Experimental results

SrTiO3 (film, Au/film/La0.67Sr0.33MnO3 capacitor, positive field) was studied experimentally, and its breakdown field equals 6800 kV/cm.
ZnTiO3 (50 Hz AC, maximum value, 293 K) was studied experimentally, and its breakdown field equals 325 kV/cm.
As measured, Pb0.85La0.1(Zr0.65Ti0.35)O3 (ceramic, hot-pressed bulk ceramic) is found to have a breakdown field of 200 kV/cm.
Ba(Zr0.35Ti0.65)O3 (film, pulsed-laser-deposited film on mica) was studied experimentally, and its breakdown field equals 6720 kV/cm.
As measured, CaTiO3 (ceramic, conventionally sintered) is found to have a breakdown field of 435 kV/cm.
SiO2 (amorphous, fused quartz, approximate, thickness dependent) was studied experimentally, and its breakdown field equals 300 kV/cm.
As measured, TiO2 (ceramic, typical value for capacitor ceramic) is found to have a breakdown field of 150 kV/cm.
As measured, Ca0.9Bi0.1Ti0.9Sc0.1O3 (ceramic) is found to have a breakdown field of 270 kV/cm.
BeO (commercial packaging insulator) was studied experimentally, and its breakdown field equals 100 kV/cm.
As measured, Na0.325Bi0.325Sr0.35TiO3 (ceramic, doped with 0.50% Nb) is found to have a breakdown field of 79 kV/cm.
As measured, In0.52Al0.48As (field at ionization coefficient 1e4 per cm, 300 K) is found to have a breakdown field of 520 kV/cm.
As measured, Ba0.7Sr0.3TiO3 (ceramic, spark plasma sintered, fully dense, fine grains) is found to have a breakdown field of 90 kV/cm.
Bi0.603Sm0.067Ba0.33Fe0.67Ti0.33O3 (ceramic) was studied experimentally, and its breakdown field equals 200 kV/cm.
CaZr0.5Ti0.5O3 (ceramic) was studied experimentally, and its breakdown field equals 756 kV/cm.
Al2O3 (ceramic, typical substrate value) was studied experimentally, and its breakdown field equals 100 kV/cm.
As measured, Al2O3 (R-3c, sapphire) is found to have a breakdown field of 480 kV/cm.
Ba0.4Sr0.6TiO3 (ceramic, without glass additive) was studied experimentally, and its breakdown field equals 120 kV/cm.
TiO2 (approximate, thickness dependent) was studied experimentally, and its breakdown field equals 60 kV/cm.
SiC (298 K) was studied experimentally, and its breakdown field equals 2200 kV/cm.
Pb0.97La0.02(Zr0.905Sn0.015Ti0.08)O3 (film, Mn-doped, after low-temperature poling, 298 K) was studied experimentally, and its breakdown field equals 2000 kV/cm.
Bi0.5975Sr0.105Ba0.2975Fe0.7025Ti0.2975O3 (ceramic, prepared without viscous polymer process) was studied experimentally, and its breakdown field equals 180 kV/cm.
As measured, Ta2O5 (film, anodic oxide) is found to have a breakdown field of 1000 kV/cm.
Ag0.97Nd0.01Ta0.20Nb0.80O3 (ceramic) was studied experimentally, and its breakdown field equals 350 kV/cm.
As measured, Ta2O5 (film, anodized or sputtered film) is found to have a breakdown field of 6000 kV/cm.